[lab-measured] SiC (298 K): nanoindentation hardness = 46 GPa
[lab-measured] Ta (film, 500 nm sputtered coating on stainless steel): nanoindentation hardness = 8.3 GPa
[lab-measured] Bi2Te3 (R-3m, film, rhombohedral, c-axis textured, deposited at 300 °C, 54 nm crystallites): nanoindentation hardness = 3.4 GPa
[lab-measured] Al2O3 (ceramic, 1000 mN load, pressureless-sintered tape): nanoindentation hardness = 14 GPa